Researchers measured Cu0.581Ni0.419 (thermocouple alloy, 60% Cu 40% Ni by weight, 293 K) and found that its resistivity is 49 μΩ cm. Researchers measured Ti (ideal, residual resistivity subtracted, 273 K) and found that its resistivity is 39 μΩ cm. When Pb (commercial purity, typical value, 298 K) is measured, the resistivity is 21 μΩ cm. When Os (residual resistivity subtracted, 1300 K) is measured, the resistivity is 38 μΩ cm. When K3C60 (film, conductivity maximum during K doping in UHV, x = 3.00, 347 K) is measured, the resistivity is 2220 μΩ cm. When Ti3GeC2 (300 K) is measured, the resistivity is 28 μΩ cm. Researchers measured Co (hcp, 293 K) and found that its resistivity is 5.8 μΩ cm. When Cu (hard-drawn conductor copper, 293 K) is measured, the resistivity is 1.777 μΩ cm. Researchers measured Ti (P63/mmc, hcp (α), in the basal plane, 1000 K) and found that its resistivity is 147.5 μΩ cm. When Pd is measured, the resistivity is 9.9 μΩ cm. When Bi (trigonal, in the basal plane, 273 K) is measured, the resistivity is 100 μΩ cm. When Fe0.70Ni0.30 (Fm-3m, γ (fcc), composition approximate) is measured, the resistivity is 70 μΩ cm.